- Li4MgGe2S7 (monoclinic): monoclinic angle β (experimental) 95.169 °
- BaTi5O11 (monoclinic): monoclinic angle β (experimental) 98.55 °
- BaMnFeF7 (high-pressure polymorph, BaMnGaF7 type): monoclinic angle β (experimental) 90.81 °
- Gd5Si2Ge2 (powder, monoclinic, monoclinic angle is gamma, P112_1/a setting, unique axis c): monoclinic angle β (experimental) 93.203 °
- CsGaBP2O8(OH) (monoclinic): monoclinic angle β (experimental) 103.06 °
- TlPbAs2SbS6 (jentschite, monoclinic): monoclinic angle β (experimental) 108.06 °
- Li3.4Ga0.2SiO4 (powder, Li4SiO4 type): monoclinic angle β (experimental) 89.795 °
- CsGaSe2 (CsGaSe2-II (low temperature), KInS2 type): monoclinic angle β (experimental) 99.402 °